Experimental results

composition	linear thermal expansion coefficient (lab-measured) [10⁻⁶/K]
Y3Fe3.8Al1.2O12 (polycrystal, garnet, 298 K)	8.3
Mg2Al4Si5O18 (cordierite, 273 to 1273 K)	2
Cu (commercial purity, 99.90% Cu)	17
Ti3AlC2	9
NiF2 (P42/mnm, rutile, along c, 298 K)	9
TlCl (298 K)	53.5
SiC (ceramic, hot-pressed with BeO additive, 298 to 673 K)	3.7
Na2CaTh(Si8O20) (cubic, 573 K)	4.7
Al2O3 (along c, 273 to 1100 K)	8.52
Ho5Co6Sn18 (I41/acd, polycrystal, Tb5Rh6Sn18 type, along c, 295 to 318 K)	14.1
RbBr (300 K)	37.6
TiO2 (average coefficient, in the basal plane)	6.8
Mg2Al4Si5O18 (cordierite (hexagonal), along a, 298 to 873 K)	2.2
SrLaAlO4 (K2NiF4 type, along c, 298 to 1273 K)	17.75
Th (Fm-3m, fcc)	11.2
AlSb (300 K)	4